Laboratory data

formula, source, saturation moment per atom [μB]
Y3Co5Ni8B2, lab-measured, 0.2
"LaTiO3 (weak ferromagnet, 4.2 K)", lab-measured, 0.0014
"Gd3Fe28.4V0.6 (C2/m, powder, 298 K)", lab-measured, 1.1
Co2MnGa, lab-measured, 1